| compound | ordered moment [μB], lab-measured |
|---|---|
| MnCr (Im-3m, bcc, disordered, average over Mn and Cr atoms) | 0.85 |
| TbCo2B2 (for Tb) | 8.5 |
| Pr2Fe14B (P42/mnm, 4e site, for Fe, 77 K) | 1.7 |
| NiSO4 (Cmcm, CrVO4 type, for Ni) | 2.1 |